Laboratory data

Co0.04Fe1.96O3 (powder, cubic) by measurement -> magnetic anisotropy constant 0.1 MJ/m³
Fe0.5Ni0.5 (K1; composition in %, 473 K) by measurement -> magnetic anisotropy constant 0.0025 MJ/m³
Al0.105Fe2.877O4 (K1, 200 K) by measurement -> magnetic anisotropy constant -0.0154 MJ/m³
Ni0.75Fe2.25O4 (K1, 88 K) by measurement -> magnetic anisotropy constant -0.005 MJ/m³
Fe0.3Ni0.7 (K1; composition in %, 293 K) by measurement -> magnetic anisotropy constant 0.0007 MJ/m³
Y3In0.20Fe4.80O12 (298 K) by measurement -> magnetic anisotropy constant -0.0004 MJ/m³
Fe0.5Ni0.5 (fcc, K1; nominal composition, 287 K) by measurement -> magnetic anisotropy constant 0.00332 MJ/m³
Ba2Co2Fe12O22 (Y-type) by measurement -> magnetic anisotropy constant -0.26 MJ/m³